Reported measurements

composition & method & Abbe number \\
\hline
NaCl & experiment & 43 \\
SiO2 (quartz, along c) & experiment & 68 \\
CaF2 (Fm-3m, fluorite) & experiment & 95 \\
GeO2 & experiment & 41 \\
ZnS (infrared Abbe number for 3-5 micron band) & experiment & 110 \\
Al(PO3)3 (amorphous, glass, e-line Abbe number) & experiment & 70 \\
GaAs (infrared, 8-12 micron band) & experiment & 110 \\
CaF2 (Fm-3m, fluorite) & experiment & 95 \\
LiF & experiment & 99 \\